Laboratory data

- V0.3Cr0.4Mn0.3Te: Curie temperature (experimental) 270 K
- La0.83Sr0.17MnO3: Curie temperature (experimental) 264 K
- Ni50Mn35In15 (film, austenite, austenite phase, 655 nm sputtered film on Si, 200 Oe): Curie temperature (experimental) 317 K
- Co2SnTi: Curie temperature (experimental) 358 K
- HoMo6S8 (first-order transition from superconducting to normal ferromagnetic state, on cooling): Curie temperature (experimental) 0.67 K
- Fe5Si3 (P63/mcm, D8_8 (Mn5Si3 type)): Curie temperature (experimental) 376 K
- SmCo1.4Cu3.6 (as-cast ingot): Curie temperature (experimental) 273 K
- Y2Co17 (hexagonal): Curie temperature (experimental) 1167 K